Reported measurements

Q: What magnetic order has been measured for Bi7Ti3Fe3O21 (Aurivillius, at low temperatures; weak ferromagnetism at room temperature)?
A: antiferromagnetic.